When Ga (273 to 297 K) is measured, the heat capacity is 25.96 J/(mol K).

When Au (mean over range, 273 to 373 K) is measured, the heat capacity is 26.7 J/(mol K).

Researchers measured InSb (F-43m, sphalerite, 298.2 K) and found that its heat capacity is 49.4 J/(mol K).

Researchers measured NH4SCN (298.15 K) and found that its heat capacity is 125.4 J/(mol K).

When VO1.30 (298 K) is measured, the heat capacity is 50.45 J/(mol K).

Researchers measured KCl (sylvite, 298 K) and found that its heat capacity is 51.3 J/(mol K).

When Th (fcc) is measured, the heat capacity is 26.9 J/(mol K).

When S (rhombic, mean over 0-54 C, 273 to 327 K) is measured, the heat capacity is 23.18 J/(mol K).

When BaS (cubic) is measured, the heat capacity is 50 J/(mol K).

Researchers measured Fe (301 K) and found that its heat capacity is 24.81 J/(mol K).

When SnS2 (P-3m1, hexagonal, 298.15 K) is measured, the heat capacity is 70.1 J/(mol K).

Researchers measured Ge (diamond, 273 to 373 K) and found that its heat capacity is 22.5 J/(mol K).

When Pr (hexagonal) is measured, the heat capacity is 26.8 J/(mol K).

Researchers measured Mg(OH)2 (273 K) and found that its heat capacity is 73.02 J/(mol K).

When Cu2O (cuprite, 298 K) is measured, the heat capacity is 63.6 J/(mol K).

When BaSO4 (Pnma, powder, barite) is measured, the heat capacity is 109 J/(mol K).

Researchers measured Bi (mean over range, 273 to 373 K) and found that its heat capacity is 27.2 J/(mol K).

Researchers measured Mg2SiO4 (forsterite, 298 K) and found that its heat capacity is 118.5 J/(mol K).

Researchers measured K2Cr2O7 (273 K) and found that its heat capacity is 219 J/(mol K).

When CaCO3 (R-3c, calcite, 300 K) is measured, the heat capacity is 83.82 J/(mol K).

When Rh2O (298.15 K) is measured, the heat capacity is 73.2 J/(mol K).

When S (orthorhombic, 318 K) is measured, the heat capacity is 21.9 J/(mol K).

Researchers measured S and found that its heat capacity is 22.77 J/(mol K).

Researchers measured H2O (ice, 273 K) and found that its heat capacity is 38.01 J/(mol K).

When ZnS (sphalerite, 298 K) is measured, the heat capacity is 46.8 J/(mol K).

Researchers measured P4O10 (298 K) and found that its heat capacity is 211.5 J/(mol K).

Researchers measured Cu (rounded engineering mean value, 293 K) and found that its heat capacity is 25.3 J/(mol K).

Researchers measured Ca (300 K) and found that its heat capacity is 25.94 J/(mol K).

When CaSO4(H2O)0.5 (bassanite, 298 K) is measured, the heat capacity is 119.41 J/(mol K).

Researchers measured Y5Si3 (293.8 K) and found that its heat capacity is 187.1 J/(mol K).

Researchers measured Th (Fm-3m, fcc, 298 K) and found that its heat capacity is 26.2 J/(mol K).

Researchers measured Sb (mean over range, 273 to 373 K) and found that its heat capacity is 25.9 J/(mol K).